When Au (solid at the melting point) is measured, the volume thermal expansion coefficient is 58 10⁻⁶/K.